Laboratory data

When Cr (Im-3m, α, bcc, for Cr-Cr) is measured, the bond length is 2.493 Å.

When Pd80Si20 (amorphous, for Si-Pd) is measured, the bond length is 2.42 Å.

Researchers measured ZrH2 (for Zr-H) and found that its bond length is 2.04 Å.

When Rb2O2 (orthorhombic, 6-coordinate Rb, for Rb-O) is measured, the bond length is 2.85 Å.

When Pd84Si16 (amorphous, mean pair distance in metallic glass, for Pd-Pd) is measured, the bond length is 2.76 Å.

When CuSiF6(H2O)4 (P21/c, for Si-F) is measured, the bond length is 1.69 Å.

Researchers measured Se (P3121, trigonal (metallic, gray), average within chain, for Se-Se, 293 K) and found that its bond length is 2.374 Å.

When MoCl5 (terminal Mo-Cl in dimer, for Mo-Cl) is measured, the bond length is 2.24 Å.